Experimental results

## Lu3Al5O12 (at 310 nm, Pr-doped)
Experimental results
refractive index: 1.84

## Gd2SiO5 (at 440 nm, Ce-doped)
Experimental results
refractive index: 1.85